Experimental results

Q: What longitudinal speed of sound has been measured for Fe3Si (along [100], 293 K)?
A: 5.68 km/s.

Task: give the experimental result for NaBr (along [100], 293 K).
Answer: longitudinal speed of sound 3.48 km/s

Task: give the experimental result for RbCdF3 (Pm-3m, cubic perovskite, Hill average of single-crystal elastic constants, 298 K).
Answer: longitudinal speed of sound 4.387 km/s

Q: What longitudinal speed of sound has been measured for Au (bulk (plate) velocity)?
A: 3.24 km/s.

Task: give the experimental result for SiO2 (quartz, mean value for mineral).
Answer: longitudinal speed of sound 6.03 km/s

Task: give the experimental result for CaMgSi2O6 (diopside, along [110]).
Answer: longitudinal speed of sound 7.98 km/s

Q: What longitudinal speed of sound has been measured for MgO (Fm-3m, rock salt, Hill average of single-crystal elastic constants, 298 K)?
A: 9.708 km/s.

Task: give the experimental result for Cu2SnS3 (polycrystal, high-temperature cubic).
Answer: longitudinal speed of sound 4.95 km/s